Measured properties

| compound | linear thermal expansion coefficient [10⁻⁶/K], measured |
|---|---|
| Al2TiO5 | 0.8 |
| SiC (mean linear, up to 1000 C) | 5.2 |